Values from experiment

compound	elastic constant C55 (measured) [GPa]
Mg2SiO4 (forsterite, 298 K)	81
K2SO4 (orthorhombic, 293 K)	19
Fe2SiO4 (300 K)	47
KAlSi3O8 (orthoclase, natural mineral, second of two data sets)	18
Mg1.8Fe0.2SiO4 (olivine, ambient value from straight-line refit to 3 GPa, 298 K)	77
ZnO (300 K)	45
BaSO4 (barite, 458 K)	25
S (orthorhombic, 298 K)	4.3
FeSiO3 (ferrosilite, orthorhombic pyroxene, 298 K)	58
Ba0.4Na0.2NbO3 (mm2)	67
Na0.91Ca0.09Al1.09Si2.91O8 (plagioclase, natural An9, finely twinned, treated as monoclinic, X=a Y=b Z=c*)	30